Pu (γ, face-centred orthorhombic, 508 K) by measurement -> density 17.14 g/cm³
Mg2SiO4 (Fd-3m, ringwoodite) by measurement -> density 3.562 g/cm³
AuSn4 (η, PtSn4 type) by measurement -> density 9.2 g/cm³
S (orthorhombic (trimetric)) by measurement -> density 2.07 g/cm³
NH4In(SO4)2(H2O)12 (cubic alum) by measurement -> density 1.872 g/cm³
Fe2(CO3)(OH)2 (P21/c, chukanovite, calculated from X-ray cell) by measurement -> density 3.6 g/cm³
Mn3O3.901 (hausmannite (tetragonally distorted spinel), oxygen-deficient, anion vacancies, corrected for Pb content) by measurement -> density 4.844 g/cm³
Tm (hexagonal, 293 K) by measurement -> density 9.318 g/cm³
AlFe24O6(PO4)17(OH)12(H2O)75 (cacoxenite, hexagonal, calculated from cell) by measurement -> density 2.25 g/cm³
Mn3Si (cubic) by measurement -> density 6.6 g/cm³
Hf (given as specific gravity, 293 K) by measurement -> density 13.3 g/cm³
Mn3Al10 by measurement -> density 3.708 g/cm³
(Sm0.5La0.5)2(Zr0.7Ce0.3)2O7 (ceramic, pyrochlore, theoretical density from XRD cell) by measurement -> density 6.3587 g/cm³
Yb3Fe5O12 (Ia-3d, garnet) by measurement -> density 7.082 g/cm³
NaH2PO4(H2O) (given as specific gravity) by measurement -> density 2.04 g/cm³
Rh (Fm-3m, fcc, 298 K) by measurement -> density 12.43 g/cm³